For Ba2SnSe3F2, the energy gap is around 2.49 eV. What is the energy gap of SrGeOSe2? It is 3.16 eV.